Measured properties

AlSb (at the band gap energy) | measured | refractive index 3.5
Eu(OH)3 (at 589 nm) | measured | refractive index 1.735
CaMoO4 (at 643.85 nm, along c, 292.65 K) | measured | refractive index 1.9796
K2SiAl2O6 (at 589 nm, isometric) | measured | refractive index 1.54
Y2O3 (ceramic, at 656.3 nm) | measured | refractive index 1.909
Ca4Pb6Cl2Si6O21 (at 589 nm, nasonite) | measured | refractive index 1.9453
ZrSiO4 (at 589 nm, zircon, natural, 1.61 wt% HfO2, along c) | measured | refractive index 1.95
Fe2.25Mg0.75Si4O10(OH)2 (at 589 nm, minnesotaite, greatest principal value) | measured | refractive index 1.615
Mg2(CO3)(HBO3)(H2O)5 (P2/m, at 589 nm, canavesite, middle principal value) | measured | refractive index 1.494
C (at 633 nm, graphite, along c) | measured | refractive index 2.01
CaMgSi2O6 (C2/c, at 589 nm, diopside, natural crystal from Ala, not iron-free, middle principal value) | measured | refractive index 1.6776
ZnTe (at 589 nm, cubic (-43m)) | measured | refractive index 3.06
NH4In(SO4)2(H2O)12 (at 589 nm, alum, 290 to 294 K) | measured | refractive index 1.4664
NH4HF2 (Pmna, at 589 nm, greatest principal value, 293 K) | measured | refractive index 1.394
K2Pb(Si2O5)2 (at 589 nm, greatest principal value) | measured | refractive index 1.65
MnFe4(PO4)3(OH)5 (Cmcm, at 589 nm, frondelite, natural crystal, Sapucaia, greatest principal value) | measured | refractive index 1.893
TiO2 (film, at 700 nm, evaporated layer) | measured | refractive index 2.69
Ca2Mg14Al4(CO3)(OH)42(H2O)30 (at 589 nm, wermlandite, along c) | measured | refractive index 1.482
LiB3O5 (at 253.7 nm, middle principal value) | measured | refractive index 1.6582
CaU6O19(H2O)11 (at 589 nm, becquerelite, least principal value) | measured | refractive index 1.73
SnO2 (P42/mnm, cassiterite, red light, along c) | measured | refractive index 2.0748
ZnS (P63mc, at 10000 nm, wurtzite, in the basal plane) | measured | refractive index 2.2
Cu(UO2)2(PO4)2(H2O)12 (I4/mmm, at 589 nm, torbernite, water content 8-12 H2O, along c) | measured | refractive index 1.582
Cd(NH3)4SeSO3 (at 589 nm, least principal value) | measured | refractive index 1.611
ZrSiO4 (I41/amd, at 589 nm, zircon, high (normal) zircon, along c) | measured | refractive index 1.99
Na3K(PO3)4 (at 589 nm, least principal value) | measured | refractive index 1.493
Au (film, at 600 nm, thin film deposited in vacuum) | measured | refractive index 0.2
CsYb(SO4)2(H2O)4 (P21/c, at 665 nm, least principal value) | measured | refractive index 1.534
NaBa2(NbO3)5 (at 589 nm, greatest principal value) | measured | refractive index 2.3389
Sr2B11O16(OH)5(H2O) (at 589 nm, veatchite-A, middle principal value) | measured | refractive index 1.551
C (Fd-3m, at 1000 nm, diamond, 300 K) | measured | refractive index 2.4
SrB8O11(OH)4 (P21, at 589 nm, strontioborite, least principal value) | measured | refractive index 1.47